Measured properties

Measurements on Sn (for Sb, along [001], 470 to 500 K) yield an activation energy of diffusion of 122 kJ/mol. By experiment, one obtains for Al (for Al, 700 to 900 K) an activation energy of diffusion of 143 kJ/mol. Measurements on Fe (for H) yield an activation energy of diffusion of 4.1 kJ/mol. Measurements on Fe (γ (fcc), for W) yield an activation energy of diffusion of 261.5 kJ/mol. By experiment, one obtains for KCl (Fm-3m, rock salt, for Cl) an activation energy of diffusion of 231 kJ/mol. By experiment, one obtains for Ag (for Pd, 1009 to 1212 K) an activation energy of diffusion of 238 kJ/mol. Measurements on Zr0.986Sn0.014 (β, 1.8 wt% Sn, N solid solution range, for N, 1438 to 1913 K) yield an activation energy of diffusion of 131.5 kJ/mol. By experiment, one obtains for Ti0.959Fe0.041 (for Fe, 1273 to 1573 K) an activation energy of diffusion of 201 kJ/mol. By experiment, one obtains for Tl (Im-3m, polycrystal, bcc, for Ag, 513 to 573 K) an activation energy of diffusion of 49.8 kJ/mol. By experiment, one obtains for LiNbO3 (into Z-cut crystal, for Zr, along c, 1273 to 1373 K) an activation energy of diffusion of 378 kJ/mol. By experiment, one obtains for Mg2SiO4 (forsterite, in Ar/H2O vapour, for O, 1423 to 1873 K) an activation energy of diffusion of 328.4 kJ/mol. By experiment, one obtains for ThO2 (volume diffusion, low implantation dose, for Cs) an activation energy of diffusion of 418 kJ/mol. Measurements on W0.733Re0.267 (for Re, 2273 to 2673 K) yield an activation energy of diffusion of 393.6 kJ/mol. Measurements on Fe (fcc, for C) yield an activation energy of diffusion of 143 kJ/mol. Measurements on Fe0.8185Mn0.1815 (polycrystal, for Fe, 1263 to 1573 K) yield an activation energy of diffusion of 282.2 kJ/mol. By experiment, one obtains for Zn (self-diffusion, for Zn) an activation energy of diffusion of 92 kJ/mol. By experiment, one obtains for Fe73Al27 (Pm-3m, B2, for Cr) an activation energy of diffusion of 239 kJ/mol. Measurements on Zr (Im-3m, polycrystal, β, for Mo, 1628 to 1833 K) yield an activation energy of diffusion of 243.7 kJ/mol. By experiment, one obtains for U0.78Zr0.22 (polycrystal, for Zr, 1173 to 1338 K) an activation energy of diffusion of 99.2 kJ/mol. Measurements on Fe (austenite, for C) yield an activation energy of diffusion of 142.3 kJ/mol. By experiment, one obtains for Cu (for Ni, 973 to 1348 K) an activation energy of diffusion of 237 kJ/mol. By experiment, one obtains for MgO (for Ca, 1063 to 2123 K) an activation energy of diffusion of 266.4 kJ/mol. By experiment, one obtains for Fe (for Fe) an activation energy of diffusion of 239.48 kJ/mol. Measurements on Cr0.0573Fe0.9427 (polycrystal, fcc, for Ni) yield an activation energy of diffusion of 278.1 kJ/mol.